Experimental results

| composition | Debye temperature [K], experimental |
|---|---|
| Cu (fitted near half the Debye temperature, calorimetric) | 310 |
| PbTe (calorimetric) | 130 |
| Pb (from specific heat at T near half the Debye temperature, calorimetric) | 85 |
| InAs | 248 |
| HfC (per gram-atom basis, average or preferred value, calorimetric) | 549 |
| Ga (fitted to heat capacity near half the Dulong-Petit value, calorimetric) | 240 |
| VN (calorimetric) | 420 |
| LiBr (Fm-3m, NaCl type, diffraction, 298 K) | 267 |
| N2 (solid, from heat capacity at T near half the Debye temperature, calorimetric) | 70 |
| Re (from heat capacity near T = half theta, calorimetric) | 300 |
| CuInTe2 (low-temperature limit) | 195.1 |
| La2O3 | 433 |
| Au (fitted to entropy at T, calorimetric, 300 K) | 167 |
| Ta (from measurements near half the Debye temperature) | 230 |
| Th (low-temperature limit) | 165 |
| Pb (calorimetric) | 108 |
| Au (from heat capacity at moderate temperatures, calorimetric) | 186 |
| Ge (from specific heat at very low temperatures, calorimetric) | 370 |
| Al (fit to specific heat at temperatures near the Debye temperature, calorimetric) | 410 |
| Fe (mean value fitted over the temperature range, calorimetric, 32 to 95 K) | 453 |
| Ca (low-temperature value) | 230 |
| Pr | 110 |
| SnTe (Fm-3m, cubic NaCl, three-dimensional Debye fit, 50 K to room temperature, calorimetric) | 175 |
| Cu (fit to entire heat capacity curve, calorimetric) | 315 |